{"formula": "NbN (P-6m2, WC type, N-deficient, NbN0.80-NbN0.90)", "source": "experimental", "unit cell": "a = 2.95 Å, c = 2.772 Å"}
{"formula": "Ca2Fe2O5", "source": "experimental", "unit cell": "c = 5.58 Å"}
{"formula": "Au2BaSnS4 (orthorhombic)", "source": "experimental", "unit cell": "a = 10.982 Å, b = 11.093 Å, c = 6.652 Å"}
{"formula": "Zr3Pb (Pm-3n, A15)", "source": "experimental", "unit cell": "a = 5.66 Å"}
{"formula": "NaAlSiO4 (nepheline (β, hexagonal))", "source": "experimental", "unit cell": "a = 10 Å, c = 8.38 Å"}
{"formula": "Ca2Pr3F(SiO4)3 (P63/m, apatite)", "source": "experimental", "unit cell": "a = 9.566 Å, c = 7.028 Å"}
{"formula": "Ag2S (argentite (II), cubic, 462 K)", "source": "experimental", "unit cell": "a = 4.87 Å"}
{"formula": "Tl0.3MoO3 (blue bronze)", "source": "experimental", "unit cell": "a = 18.486 Å"}
{"formula": "YH0.22 (300 K)", "source": "experimental", "unit cell": "a = 3.664 Å, c = 5.794 Å"}
{"formula": "(NH4)2KGaF6 (Fm-3m, cubic Fm-3m)", "source": "experimental", "unit cell": "a = 8.866 Å"}
{"formula": "Yb2O2SO4 (powder)", "source": "experimental", "unit cell": "a = 13.071 Å, b = 4.115 Å, c = 7.96 Å"}
{"formula": "Br2 (iodine type (A14))", "source": "experimental", "unit cell": "a = 6.68 Å, b = 8.74 Å, c = 4.49 Å"}